composition	diffusion coefficient (measured) [cm²/s]
Ge (for Co, 1073 K)	9e-07